Band gap
- LaRhSb: 0 eV
- Ge8Sb2Te11: 0.58 eV